{"formula": "TiO2 (P42/mnm, rutile, two longer bonds of octahedron, for Ti-O)", "source": "measured", "bond length [Å]": 2}
{"formula": "EuP5O14 (P21/c, monoclinic I, mean over coordination polyhedron, for Eu-O)", "source": "measured", "bond length [Å]": 2.4}
{"formula": "FePO4 (P3121, berlinite type, for P-O)", "source": "measured", "bond length [Å]": 1.5}
{"formula": "KMnCl3(H2O)2 (longer Mn-Cl1 bond in octahedron, for Mn-Cl)", "source": "measured", "bond length [Å]": 2.6}
{"formula": "Si3N4 (β (hP14), for Si-N)", "source": "measured", "bond length [Å]": 1.7}
{"formula": "Mg10Si3O14(OH)4 (Pnnm, superhydrous phase B, mean over octahedral Si site, for Si-O, 298 K)", "source": "measured", "bond length [Å]": 1.8}
{"formula": "Ag2S (acanthite, trigonal Ag site, second bond, for Ag-S)", "source": "measured", "bond length [Å]": 2.6}
{"formula": "NiNb3S6 (P6322, ordered 2s-NbS2 type, for Ni-S)", "source": "measured", "bond length [Å]": 2.4}
{"formula": "WSi2 (MoSi2 type, for W-Si)", "source": "measured", "bond length [Å]": 2.6}
{"formula": "Fe2TiO5 (pseudobrookite, 2 shortest of 6 bonds, for Ti-O)", "source": "measured", "bond length [Å]": 2}
{"formula": "Na3AlBeSi2O8 (P21212, for Al-O)", "source": "measured", "bond length [Å]": 1.8}
{"formula": "Tl4O3 (P21/m, monoclinic, shortest Tl(3+)-O distance, for Tl-O)", "source": "measured", "bond length [Å]": 2.2}